Measured properties

FeCO3 (siderite, octahedral Fe2+, for Fe, 298 K) by measurement -> quadrupole splitting 1.8 mm/s
FeS2 (Pa-3, pyrite, natural mineral, for Fe) by measurement -> quadrupole splitting 0.613 mm/s
Al6Fe (for Fe) by measurement -> quadrupole splitting 0.26 mm/s
Fe4(Fe(CN)6)3 (insoluble Prussian blue, high-spin Fe3+ site, for Fe, 77 K) by measurement -> quadrupole splitting 0.57 mm/s
SrFe0.4Mn0.6O2.76 (perovskite, Fe3+ in distorted octahedra, paramagnetic doublet, N2-heated sample, for Fe) by measurement -> quadrupole splitting 0.88 mm/s
SnS (herzenbergite, for Sn, 298 K) by measurement -> quadrupole splitting 0.85 mm/s
Zn2SnO4 (Fd-3m, spinel, for Sn, 298 K) by measurement -> quadrupole splitting 0.75 mm/s
FeF2 (for Fe, 298 K) by measurement -> quadrupole splitting 2.79 mm/s
In2Te3 (for Te) by measurement -> quadrupole splitting 3.5 mm/s
Fe5(PO3OH)2(PO4)2(H2O)4 (powder, hureaulite, Fe(2) site, for Fe, 295 K) by measurement -> quadrupole splitting 1.285 mm/s
Y2Fe14B (4c site, for Fe, 298 K) by measurement -> quadrupole splitting 0.28 mm/s
CaLaBa(Cu0.95Fe0.05)3O7 (P4/mmm, polycrystal, tetragonal, species B', Cu(2) square pyramidal plane site, aged 12 years, for Fe, 298 K) by measurement -> quadrupole splitting 0.51 mm/s